Measured properties

| compound | pressure derivative of the bulk modulus, measured |
|---|---|
| RbH (6-coordinate) | 3.9 |